Values from experiment

Na3VO4 | measured | heat capacity 165 J/(mol K)
S (mean over temperature range, 288 to 370 K) | measured | heat capacity 23.67 J/(mol K)
BaS (298.15 K) | measured | heat capacity 49.4 J/(mol K)
SiO2 (amorphous, 273 K) | measured | heat capacity 42 J/(mol K)
HgS (red, 298 K) | measured | heat capacity 48.4 J/(mol K)
Fe (273 K) | measured | heat capacity 24.31 J/(mol K)
Mg (278 K) | measured | heat capacity 23.7 J/(mol K)
UO2.3333 (β-U3O7, 298.15 K) | measured | heat capacity 71.84 J/(mol K)
Sn (mean over 0-100 C, 273 to 373 K) | measured | heat capacity 27.3 J/(mol K)
Ce (298 K) | measured | heat capacity 27.9 J/(mol K)
K2S2O8 (298 K) | measured | heat capacity 213.2 J/(mol K)
NaCN (III) | measured | heat capacity 70.4 J/(mol K)
Al2O3 (R-3c, corundum, 300 K) | measured | heat capacity 79.45 J/(mol K)
MoO3 (298 K) | measured | heat capacity 78.3 J/(mol K)
MgO (298 K) | measured | heat capacity 36.58 J/(mol K)
MoSe2 (298.15 K) | measured | heat capacity 70.584 J/(mol K)
MnS (298.15 K) | measured | heat capacity 49.94 J/(mol K)
Cr (Im-3m, bcc) | measured | heat capacity 23.94 J/(mol K)
MoSi2 (97.8% MoSi2, with Fe2O3 impurity, 303 K) | measured | heat capacity 64.86 J/(mol K)
NiCl2 (R-3m, 298 K) | measured | heat capacity 71.68 J/(mol K)
CaUO4 (300 K) | measured | heat capacity 129.5 J/(mol K)
ZnO (polycrystal, 297.9 K) | measured | heat capacity 40.34 J/(mol K)
Zn (273 to 373 K) | measured | heat capacity 25.7 J/(mol K)
NH4NO3 (ammonia niter, 298 K) | measured | heat capacity 139.3 J/(mol K)
Zn (polycrystal, commercial, 0.08% Pb, hot-rolled, 273 to 373 K) | measured | heat capacity 25.7 J/(mol K)
AlN (ceramic, sintered substrate) | measured | heat capacity 28 J/(mol K)
Na (Im-3m, bcc, 298 K) | measured | heat capacity 28.3 J/(mol K)
Cu (ETP copper) | measured | heat capacity 24.5 J/(mol K)
Zn (298 K) | measured | heat capacity 25.41 J/(mol K)
Cu (fcc, 298 K) | measured | heat capacity 24.2 J/(mol K)
PtTe2 (P-3m1, moncheite, 298 K) | measured | heat capacity 75.4 J/(mol K)
Co3O4 (298 K) | measured | heat capacity 123 J/(mol K)